As measured, Mo (for O) is found to have a heat of adsorption of 86 kcal/mol.
Co (dilute layer, chemisorption, approximate, for H2) was studied experimentally, and its heat of adsorption equals 24 kcal/mol.
W (physisorption, approximate, for Ar) was studied experimentally, and its heat of adsorption equals 1.9 kcal/mol.
As measured, C (powder, graphite, graphitized carbon black Sterling MTG, isosteric, zero coverage, for C5H12) is found to have a heat of adsorption of 8.84 kcal/mol.
As measured, Ni ((111) face, desorption energy, for CO) is found to have a heat of adsorption of 26 kcal/mol.
W ((100) face, β2 state, for H2, 78 K) was studied experimentally, and its heat of adsorption equals 32 kcal/mol.
C (powder, graphite, graphitized carbon black, zero-coverage limit, for Xe, 279.2 to 315 K) was studied experimentally, and its heat of adsorption equals 3.974 kcal/mol.
As measured, Mo (for H2) is found to have a heat of adsorption of 40 kcal/mol.
Ag ((110) face, isosteric, physisorption, zero coverage, for Xe) was studied experimentally, and its heat of adsorption equals 6.1 kcal/mol.
Fe (film, for H2, 298 K) was studied experimentally, and its heat of adsorption equals 32 kcal/mol.
Co (powder, initial heat, metal powder, for H2) was studied experimentally, and its heat of adsorption equals 26 kcal/mol.
As measured, CoCl2 (zero surface coverage, for 2-chloro-1-butene, 323 to 353 K) is found to have a heat of adsorption of 10.4 kcal/mol.